Laboratory data

## Al7Cu2Fe (powder, tetragonal, minority phase in milled powder annealed at 623 C, for Fe)
Lab-measured results
quadrupole splitting: 0.16 mm/s

## Be3Al2Si6O18 (P6/mcc, powder, beryl (emerald), dilute Fe3+ impurity at Be site, natural Bahia emerald, for Fe, 298 K)
Lab-measured results
quadrupole splitting: 0.3 mm/s

## H2Ir(Sn(OH)3)5 (for Sn, 95 K)
Lab-measured results
quadrupole splitting: 2.2 mm/s

## FeCl3(H2O)6 (for Fe)
Lab-measured results
quadrupole splitting: 1 mm/s

## EuMnO3 (for Eu, 294.8 K)
Lab-measured results
quadrupole splitting: 5.6 mm/s

## Ba2FeF6 (for Fe, 4.2 K)
Lab-measured results
quadrupole splitting: 2.4 mm/s

## Fe2F5(H2O)7 (Fe2+ in Fe(OH2)6 octahedra, for Fe, 297 K)
Lab-measured results
quadrupole splitting: 3.3 mm/s

## FeCl2(H2O)2 (for Fe, 100 K)
Lab-measured results
quadrupole splitting: 2.6 mm/s

## CeFe4B4 (R1+eFe4B4 tetragonal (eta phase), approximate formula, slight rare-earth excess, for Fe, 300 K)
Lab-measured results
quadrupole splitting: 0.53 mm/s

## Ti0.85Fe0.15O2 (P42/mnm, polycrystal, rutile, Fe3+ doublet, for Fe, 92 K)
Lab-measured results
quadrupole splitting: 0.73 mm/s

## Y2Fe14B (8j1 site, for Fe, 298 K)
Lab-measured results
quadrupole splitting: 0.18 mm/s

## FeNb0.5W0.5O4 (Fe2+ doublet, for Fe, 77 K)
Lab-measured results
quadrupole splitting: 2.7 mm/s

## Fe2Mg0.1Al0.1Si4O10(OH)2 (pyrophyllite, tetrahedral Fe3+, 8% of area, for Fe, 298 K)
Lab-measured results
quadrupole splitting: 0.59 mm/s

## FeF2 (P42/mnm, rutile, for Fe, 692 K)
Lab-measured results
quadrupole splitting: 1.7 mm/s

## YSr2Cu2.8Fe0.2O7 (doublet II, square-pyramidal Cu(2) site; oxygen content nominal, for Fe, 298 K)
Lab-measured results
quadrupole splitting: 0.93 mm/s

## XeF4 (solid, for Xe, 4.2 K)
Lab-measured results
quadrupole splitting: 41 mm/s

## BaFe12O19 (five-coordinate Fe site with D3h symmetry, for Fe, 120 K)
Lab-measured results
quadrupole splitting: 1.9 mm/s

## Gd2Fe14B (16k2 site, for Fe, 298 K)
Lab-measured results
quadrupole splitting: 0.07 mm/s

## GdCo2B2 (I4/mmm, ThCr2Si2 type, for Gd)
Lab-measured results
quadrupole splitting: 4.1 mm/s

## Y2FeSbO7 (Fd-3m, powder, pyrochlore, main doublet, 95.5% area, for Fe, 298 K)
Lab-measured results
quadrupole splitting: 1.1 mm/s